{"formula": "Fe2SiO4 (fayalite, 298 K)", "source": "experimental", "heat capacity [J/(mol K)]": 133}
{"formula": "Cu (Fm-3m, fcc, 293 K)", "source": "experimental", "heat capacity [J/(mol K)]": 25}
{"formula": "Cu (polycrystal, 99.9% plus commercial purity, annealed, 273 to 373 K)", "source": "experimental", "heat capacity [J/(mol K)]": 24}
{"formula": "Ag2S (298 K)", "source": "experimental", "heat capacity [J/(mol K)]": 77}